| compound | melting point [°C], measured |
|---|---|
| ZnBr2(H2O)2 | 37 |
| TiRh3 (Pm-3m, L1_2, congruent) | 1800 |
| Rb2O | 477 |
| GaBr3(POBr3) | 154 |